{"formula": "Pb(UO2)2V2O8(H2O)5 (Pbcn, curienite, measured specific gravity)", "source": "measured", "density [g/cm³]": 4.9}
{"formula": "CaTiSiO5 (titanite, natural gem, Sri Lanka)", "source": "measured", "density [g/cm³]": 3.5}
{"formula": "Ca3Cr2(SiO4)3 (Ia-3d, uvarovite garnet)", "source": "measured", "density [g/cm³]": 3.8}
{"formula": "ZnSiF6(H2O)6", "source": "measured", "density [g/cm³]": 2.1}
{"formula": "TlBr (240 K)", "source": "measured", "density [g/cm³]": 7.5}
{"formula": "BaAl2Si2O8 (celsian)", "source": "measured", "density [g/cm³]": 3.3}
{"formula": "Al3(PO4)2(OH)3(H2O)5 (wavellite, specific gravity)", "source": "measured", "density [g/cm³]": 2.4}
{"formula": "ThO2 (theoretical density from lattice parameters, 298 K)", "source": "measured", "density [g/cm³]": 10}
{"formula": "Ag2HgI4 (α (high-temperature, disordered sphalerite-like))", "source": "measured", "density [g/cm³]": 5.9}
{"formula": "ZrC (listed as bulk density)", "source": "measured", "density [g/cm³]": 6.7}
{"formula": "CuSO4(H2O)5 (chalcanthite, specific gravity)", "source": "measured", "density [g/cm³]": 2.3}
{"formula": "NbBr5 (orthorhombic, directly measured density)", "source": "measured", "density [g/cm³]": 4.4}
{"formula": "Re2O7 (298 K)", "source": "measured", "density [g/cm³]": 6.1}
{"formula": "PtCo (equiatomic permanent-magnet alloy)", "source": "measured", "density [g/cm³]": 16}
{"formula": "Al(UO2)2(PO4)2(OH)(H2O)8 (C2/c, threadgoldite, measured specific gravity)", "source": "measured", "density [g/cm³]": 3.4}
{"formula": "YAlO3 (perovskite, from unit-cell volume)", "source": "measured", "density [g/cm³]": 5.3}
{"formula": "BiFeO3 (hexagonal)", "source": "measured", "density [g/cm³]": 8.4}
{"formula": "Re (291 K)", "source": "measured", "density [g/cm³]": 21}
{"formula": "Mg6Al2(OH)16CO3(H2O)4 (hydrotalcite, natural mineral)", "source": "measured", "density [g/cm³]": 2.1}
{"formula": "CaUO4", "source": "measured", "density [g/cm³]": 7.5}
{"formula": "Li2ZrO3", "source": "measured", "density [g/cm³]": 4.2}
{"formula": "TiAl", "source": "measured", "density [g/cm³]": 3.9}
{"formula": "AlPO4(H2O)2 (Pbca, variscite, calculated from X-ray cell)", "source": "measured", "density [g/cm³]": 2.6}
{"formula": "Fe (ingot iron, average specific gravity)", "source": "measured", "density [g/cm³]": 7.9}